## AgTlSe2
Measured results
melting point: 600 K

## Th (approximate)
Measured results
melting point: 2020 K

## Li2SO4
Measured results
melting point: 1130 K

## SrCl2 (Fm-3m, fluorite, approximate)
Measured results
melting point: 1150 K